Q: What core-level binding energy has been measured for Al (2s, relative to Fermi level, for Al)?
A: 118.1 eV.